composition, source, static permittivity
"Sr(Nd0.5Ta0.5)O3 (ceramic, at 8.3 GHz)", measured, 27.1